Reported measurements

compound & method & refractive index \\
\hline
PbMn3Al4(CO3)4(SO4)O5(H2O)5 (at 589 nm, nasledovite, greatest principal value) & experiment & 1.591 \\
CaHPO4(H2O)2 (C2/c, at 589 nm, brushite, greatest principal value) & experiment & 1.549 \\
Pb2Al4(CO3)4(OH)8(H2O)3 (at 589 nm, dundasite, least principal value) & experiment & 1.602 \\
BeSeO4(H2O)4 (at 656 nm, orthorhombic, greatest principal value) & experiment & 1.4992 \\
Si3N4 (amorphous, film, at 1550 nm) & experiment & 2 \\
TlBr (at 5000 nm) & experiment & 2.35 \\
CdTe (at 589 nm) & experiment & 2.91 \\
Na2Mg5(PO4)4(H2O)7 (at 589 nm, middle principal value) & experiment & 1.54 \\
KBr (nominal over transparency range) & experiment & 1.54 \\
Cs2S2O6 (at 589 nm, along c) & experiment & 1.5438 \\
TiO2 (film, at 550 nm) & experiment & 2.7 \\
Ca3Ti2O7 (at 589 nm, greatest principal value) & experiment & 2.22 \\
YAlO3 (at 633 nm, middle principal value) & experiment & 1.938 \\
TlFe(SO4)2(H2O)12 (at 656 nm, alum, 288 to 290 K) & experiment & 1.5194 \\
CuBr (F-43m, at 589 nm, sphalerite) & experiment & 2.12 \\
LiGaO2 (at 500 nm, orthorhombic, middle principal value) & experiment & 1.7768 \\